compound, source, unit cell
NaLiAl4Si2O10(OH)2 (ephesite), lab-measured, "a = 5.12 Å, b = 8.853 Å, c = 19.303 Å"
PrLuO3 (orthorhombic), lab-measured, "a = 5.751 Å, b = 5.977 Å, c = 8.32 Å"
Mn2P (C22), lab-measured, "a = 6.09 Å, c = 3.46 Å"
EuCl3 (hexagonal), lab-measured, "a = 7.37 Å, c = 4.13 Å"
"SrGa12O19 (P63/mmc, magnetoplumbite)", lab-measured, "a = 5.793 Å, c = 22.812 Å"
"(Cr0.48Fe0.52)1.26Sb (P63/mmc, partially filled Ni2In type)", lab-measured, "a = 4.135 Å, c = 5.334 Å"
TiS3, lab-measured, "b = 3.401 Å, c = 8.778 Å"
Sn24P19.3Cl0.8I7.2 (clathrate-I), lab-measured, a = 10.933 Å
LaAlO3 (trigonal perovskite), lab-measured, "a = 5.365 Å, c = 13.112 Å"
"Be13U (Fm-3c, NaZn13 type)", lab-measured, a = 10.28 Å
Ca5OH(PO4)3 (H5_7 type), lab-measured, "a = 9.41 Å, c = 6.91 Å"
VO2 (low-temperature monoclinic), lab-measured, "a = 5.743 Å, b = 4.517 Å, c = 5.375 Å"
TeO2 (paratellurite), lab-measured, "a = 4.796 Å, c = 7.626 Å"
"Pb3Yb(PO4)3 (I-43d, powder, eulytite)", lab-measured, a = 10.289 Å
"HoCu3Mn4O12 (Im-3, CaCu3Mn4O12 type)", lab-measured, a = 7.256 Å
"Fe0.31Ni0.69Te2 (P-3m1, CdI2 type)", lab-measured, "a = 3.836 Å, c = 5.402 Å"
SiO2 (β-quartz), lab-measured, a = 5.02 Å
"SnS2 (P63mc, C27 polytype)", lab-measured, a = 3.649 Å
"Po (Pm-3m, α, cubic)", lab-measured, a = 3.352 Å
"Ba8Si46 (Pm-3n, type-I clathrate)", lab-measured, a = 10.3 Å
UHg3 (hexagonal), lab-measured, "a = 3.32 Å, c = 4.88 Å"
"YBa2Cu2.8Ni0.2O7 (ceramic, nominal composition, oxygen content 7-delta)", lab-measured, "a = 3.834 Å, b = 3.877 Å, c = 11.674 Å"
"Au1.98La6Ge2S14 (hexagonal, 100 K)", lab-measured, "a = 10.39 Å, c = 5.885 Å"
"B (tetragonal, 298 K)", lab-measured, "a = 8.75 Å, c = 5.06 Å"
"Nb3Sn (tetragonal, 5.5 K)", lab-measured, a = 5.294 Å
Sr(AuF6)2 (powder), lab-measured, a = 9.535 Å
Pb2MgWO6 (orthorhombic), lab-measured, a = 7.944 Å
Ca2(UO2)3(PO4)2(OH)4(H2O)4 (phurcalite), lab-measured, "a = 17.426 Å, b = 16.062 Å, c = 13.592 Å"
"NiIn3 (η, D8f, approximate composition)", lab-measured, a = 9.18 Å
"MnTe2 (Pa-3, cubic)", lab-measured, a = 6.957 Å
Ca(Ni0.5Re0.5)O3 (orthorhombic), lab-measured, "a = 5.45 Å, b = 7.67 Å, c = 5.55 Å"
Na2Mg(SO4)2(H2O)4 (blödite), lab-measured, "a = 11.06 Å, b = 8.17 Å, c = 5.5 Å"